compound & method & reflectance [%] \\
\hline
CdTe (at 700 nm) & experiment & 23 \\
PtAs2 (sperrylite, green light) & experiment & 56.5 \\
Sb (at 470 nm, native antimony, arsenic type, Rp, minimum reflectance, freshly polished) & experiment & 58.8 \\
Cr (at 668 nm, polished bulk mirror) & experiment & 64.4 \\
MnO2 (P42/mnm, at 625 nm, pyrolusite, unpolarised light, mean over natural mineral samples) & experiment & 30.1 \\
Ag (film, at 220 nm, freshly evaporated mirror coating) & experiment & 28 \\
In(OH)3 (Im-3, at 589 nm, dzhalindite) & experiment & 8.2 \\
K2Cu3FeS4 (at 440 nm, murunskite, tetragonal) & experiment & 15 \\
Fe3O4 (at 1000 nm, magnetite, mean of many measurements on natural ore, in air, unpolarised) & experiment & 16.3 \\
Au (at 488 nm, 298 K) & experiment & 42 \\
Fe2O3 (R-3c, at 546 nm, hematite, along c) & experiment & 24.6 \\
FeO(OH) (Pnma, at 540 nm, goethite, maximum) & experiment & 14 \\
HgS (at 540 nm, cinnabar, minimum) & experiment & 28 \\
Ni3S2 (heazlewoodite, in air, visible light, rounded) & experiment & 52.5 \\
PbTe (altaite, white light (3050 K source), relative to pyrite 54.5%, 298 K) & experiment & 65.5 \\
Zn (at 4000 nm) & experiment & 96 \\
Co (at 3000 nm, polished, near-normal incidence) & experiment & 76.7 \\
PbSb2S4 (at 589 nm, zinkenite, in air; composition reported between PbSb2S4 and Pb6Sb14S27, along c) & experiment & 41.38 \\
Cu (film, at 650 nm, freshly evaporated mirror coating) & experiment & 96.6 \\
Fe2O3 (at 700 nm, hematite, minimum) & experiment & 23 \\
Rh (at 700 nm, polished surface, 293 K) & experiment & 83 \\
SiO (amorphous, at 10000 nm) & experiment & 27 \\
Pd2As (P2/m, at 640 nm, palladoarsenide, R2, polished section) & experiment & 57.6 \\
Bi4Se2S (R-3m, at 640 nm, laitakarite, R1, lower of two polarised values) & experiment & 43.3 \\